Values from experiment

NaBa2Nb5O15 (tungsten bronze) | experimental | ferroelectric Curie temperature 590 °C
Sr2Nb2O7 (ceramic) | experimental | ferroelectric Curie temperature 1330 °C
Bi0.62Pb0.38Mg0.31Ti0.69O3 (ceramic, sintered at 1075 C) | experimental | ferroelectric Curie temperature 447 °C
Bi3TiTaO9 (ceramic) | experimental | ferroelectric Curie temperature 890 °C
Pb1.9Ba0.1Li0.5Nb1.5O6 (pyrochlore type, approximate; ferroelectricity marked uncertain) | experimental | ferroelectric Curie temperature 100 °C
PbTiO3 (tetragonal perovskite, tetragonal to cubic transition, dielectric peak) | experimental | ferroelectric Curie temperature 490 °C
K0.5Na0.5NbO3 (orthorhombic perovskite) | experimental | ferroelectric Curie temperature 400 °C
BiFeO3 (R3c, ceramic, rhombohedral perovskite) | experimental | ferroelectric Curie temperature 825 °C
Ba0.96Pb0.04TiO3 (ceramic) | experimental | ferroelectric Curie temperature 130 °C
LiNbO3 (approximate value) | experimental | ferroelectric Curie temperature 1100 °C
KTa0.52Nb0.48O3 (tetragonal perovskite, composition inferred from Curie point) | experimental | ferroelectric Curie temperature 88 °C
RbH3(SeO3)2 | experimental | ferroelectric Curie temperature -120 °C
Ba0.65Sr0.35TiO3 (ceramic) | experimental | ferroelectric Curie temperature 20 °C
BaTiO3 (tetragonal, tetragonal to cubic) | experimental | ferroelectric Curie temperature 120 °C
Ca0.28Ba0.72Nb2O6 (tungsten bronze) | experimental | ferroelectric Curie temperature 254 °C
PbTa2O6 (tungsten bronze type) | experimental | ferroelectric Curie temperature 260 °C
SrBi2Ta2O9 | experimental | ferroelectric Curie temperature 295 °C